{"formula": "PbBi2S4 (galenobismutite)", "source": "measured", "unit cell": "a = 11.79 Å"}
{"formula": "CrB2 (hexagonal)", "source": "measured", "unit cell": "c = 3.071 Å"}
{"formula": "Co2P (C23)", "source": "measured", "unit cell": "a = 5.63 Å, b = 3.52 Å, c = 6.6 Å"}
{"formula": "Ni5Cr3Si2 (cubic, reaction layer in SiC/Ni-Cr diffusion bond)", "source": "measured", "unit cell": "a = 6.122 Å"}